Laboratory data

According to lab measurements, Si (high purity, 1500 K) has a linear thermal expansion coefficient of 4.556 10⁻⁶/K.
In the laboratory, Mo (293 K) shows a linear thermal expansion coefficient of 5.32 10⁻⁶/K.
According to lab measurements, PbCl2 (293 to 393 K) has a linear thermal expansion coefficient of 31 10⁻⁶/K.
According to lab measurements, La2NiO4 (oxygen content 4+delta, 298 to 1273 K) has a linear thermal expansion coefficient of 11.9 10⁻⁶/K.
According to lab measurements, Zn (commercial purity, typical) has a linear thermal expansion coefficient of 32.4 10⁻⁶/K.
In the laboratory, Ga (α, along c) shows a linear thermal expansion coefficient of 16.5 10⁻⁶/K.
In the laboratory, LiH (Fm-3m, NaCl type, 6Li isotope, 413 to 513 K) shows a linear thermal expansion coefficient of 50 10⁻⁶/K.
In the laboratory, Os (along c, 298 K) shows a linear thermal expansion coefficient of 5.6 10⁻⁶/K.
According to lab measurements, CrSi2 (P6222, C40, 298 to 973 K) has a linear thermal expansion coefficient of 12.9 10⁻⁶/K.
In the laboratory, Ta (273 to 673 K) shows a linear thermal expansion coefficient of 7 10⁻⁶/K.
In the laboratory, La0.99Mg0.01Nb0.99Al0.01O4 (C2/c, monoclinic fergusonite-type, average below the monoclinic-tetragonal transition; slightly oxygen-deficient (O4-delta)) shows a linear thermal expansion coefficient of 12.9 10⁻⁶/K.
According to lab measurements, Fe (800 K) has a linear thermal expansion coefficient of 16.2 10⁻⁶/K.
In the laboratory, Si (300 K) shows a linear thermal expansion coefficient of 2.59 10⁻⁶/K.
In the laboratory, NbC (film, fcc) shows a linear thermal expansion coefficient of 6.84 10⁻⁶/K.
In the laboratory, Ni (99.95% purity, 293 to 573 K) shows a linear thermal expansion coefficient of 13.3 10⁻⁶/K.
According to lab measurements, Be (along c, 298 K) has a linear thermal expansion coefficient of 7.7 10⁻⁶/K.